Researchers measured NaCl (rock salt, 223 to 473 K) and found that its linear thermal expansion coefficient is 44 10⁻⁶/K.
Researchers measured AlPO4 (low cristobalite, orthorhombic, mean below transition to cubic phase, along b) and found that its linear thermal expansion coefficient is 27.2 10⁻⁶/K.
When ZnCO3 (R-3c, calcite type, in the basal plane, 298 K) is measured, the linear thermal expansion coefficient is 9.07 10⁻⁶/K.
When Mn3Zn0.6Ge0.4N (Pm-3m, ceramic, antiperovskite, mean over 105 K wide negative expansion range, 54 nm crystallites) is measured, the linear thermal expansion coefficient is -13.5 10⁻⁶/K.
Researchers measured Gd2O3 (Ia-3, C-type rare earth, approximate common value for several sesquioxides, 298 to 933 K) and found that its linear thermal expansion coefficient is 8.1 10⁻⁶/K.
When Al2O3 (sapphire, along c, 293 to 1273 K) is measured, the linear thermal expansion coefficient is 9.03 10⁻⁶/K.
When BaWO4 (along a) is measured, the linear thermal expansion coefficient is 8.2 10⁻⁶/K.
Researchers measured ThSiO4 (β, monoclinic, along a, 1173 K) and found that its linear thermal expansion coefficient is 9.9 10⁻⁶/K.